{"formula": "AgI (Im-3m, powder, α, high-temperature phase, stable above 419 K)", "source": "experimental", "unit cell": "a = 5.044 Å"}
{"formula": "CaMg(CO3)2 (R-3, dolomite)", "source": "experimental", "unit cell": "a = 4.81 Å, c = 16.01 Å"}
{"formula": "Cr0.54Al0.46 (Im-3m, bcc (A2), solid solution at solubility limit)", "source": "experimental", "unit cell": "a = 2.941 Å"}
{"formula": "UNi5", "source": "experimental", "unit cell": "a = 6.78 Å"}